compound & method & band gap [eV] \\
\hline
TlCl (cubic) & experiment & 3.2 \\
S (native sulfur, approximate) & experiment & 2.6 \\
CdSe (0 K) & experiment & 1.9 \\
Si3N4 (amorphous, approximate) & experiment & 5.3 \\
NaBiO3 & experiment & 2.6 \\
KBr (298 K) & experiment & 7.8 \\
CsSb & experiment & 0.8 \\
CdTe (film, electrodeposited) & experiment & 1.4 \\
Ar (solid) & experiment & 14.2 \\
PbS (direct, 0 K) & experiment & 0.3 \\
AlSb (bulk, 300 K) & experiment & 1.6 \\
BiCuSeO (tetragonal, ZrSiCuAs type) & experiment & 0.8 \\